Laboratory data

In the laboratory, Na2CO3(H2O)10 (incongruent melting) shows a heat of fusion of 72 kJ/mol.
In the laboratory, H3PO4 (monoclinic) shows a heat of fusion of 13.4 kJ/mol.